Experimental results

Task: give the experimental result for KZnF3 (Pm-3m, perovskite, for K-F).
Answer: bond length 2.86 Å

Q: What bond length has been measured for Ho7FeI12 (R-3, shortest Ho-Ho in cluster, for Ho-Ho, 293 K)?
A: 3.6394 Å.

Task: give the experimental result for SrI2 (average of three bonds to I(I), for Sr-I).
Answer: bond length 3.31 Å

Q: What bond length has been measured for Sr (Fm-3m, fcc, for Sr-Sr, 293 K)?
A: 4.31 Å.

Q: What bond length has been measured for Tm2S3 (R-3c, α-corundum type, for Tm-S)?
A: 2.66 Å.

Q: What bond length has been measured for NaAlSi3O8 (P-1, albite, mean of T1o site, for Al-O)?
A: 1.742 Å.

Q: What bond length has been measured for Ni66Y33 (amorphous, longer of two subshells, for Ni-Y)?
A: 3.05 Å.

Task: give the experimental result for Zn(N3)2(H2O)2.5 (P2/c, shorter bond of asymmetric azide, for N-N).
Answer: bond length 1.16 Å

Task: give the experimental result for Li0.27Ni0.73O (mean for Ni(2) octahedron, for Ni-O).
Answer: bond length 2.07 Å

Q: What bond length has been measured for Ta (cI2, for Ta-Ta, 298 K)?
A: 2.861 Å.

Q: What bond length has been measured for B4C (between icosahedra, for B-B)?
A: 1.718 Å.

Q: What bond length has been measured for AgCl (for Ag-Cl)?
A: 2.78 Å.

Task: give the experimental result for Cr(NH3)6ZnCl5 (for Cr-N).
Answer: bond length 2.071 Å

Task: give the experimental result for K2CuCl4(H2O)2 (mitscherlichite, square-planar bond, for Cu-Cl).
Answer: bond length 2.29 Å

Task: give the experimental result for SrF2 (CaF2 type, for Sr-F).
Answer: bond length 2.511 Å

Task: give the experimental result for CeB6 (Pm-3m, CaB6 type, interoctahedral, for B-B).
Answer: bond length 1.642 Å

Task: give the experimental result for HoRhSi (Pnma, TiNiSi type, shortest, within chain, for Ho-Ho).
Answer: bond length 3.506 Å

Q: What bond length has been measured for AgCuS (Cmcm, stromeyerite, for Ag-S)?
A: 2.4 Å.

Task: give the experimental result for TlSbSe2 (film, oP8, for Tl-Se).
Answer: bond length 2.74 Å

Q: What bond length has been measured for InSe (non-bonded Se-Se contact, for Se-Se)?
A: 3.86 Å.

Task: give the experimental result for Ni(ClO3)2(H2O)6 (Pa-3, for Cl-O).
Answer: bond length 1.487 Å

Task: give the experimental result for Mn3GaC (polycrystal, cubic antiperovskite, for Mn-C, 300 K).
Answer: bond length 1.949 Å

Q: What bond length has been measured for Ba3Nb6Si4O26 (mean over SiO4 tetrahedra, for Si-O)?
A: 1.621 Å.

Q: What bond length has been measured for Tm (P63/mmc, hcp (A3), for Tm-Tm, 298 K)?
A: 3.448 Å.

Task: give the experimental result for LuPO4 (I41/amd, zircon, longer of two Lu-O sets, for Lu-O, 298 K).
Answer: bond length 2.364 Å

Task: give the experimental result for AgErSe2 (P212121, mean of octahedron, for Er-Se).
Answer: bond length 2.85 Å

Q: What bond length has been measured for Ca(OH)2 (CdX2 type, for Ca-O)?
A: 2.369 Å.

Task: give the experimental result for PuP (Fm-3m, NaCl type (B1), for Pu-P).
Answer: bond length 2.832 Å

Task: give the experimental result for Bi2Te2S (tetradymite, to central anion sheet, for Bi-S).
Answer: bond length 3.06 Å

Task: give the experimental result for Na2Ni(HPO3)2 (average over NiO6 octahedra, for Ni-O).
Answer: bond length 2.078 Å

Q: What bond length has been measured for Ca2Mg5Si8O22(OH)2 (tremolite, mean, octahedral M3 site, for Mg-O)?
A: 2.066 Å.

Q: What bond length has been measured for Lu (cph, for Lu-Lu)?
A: 3.46 Å.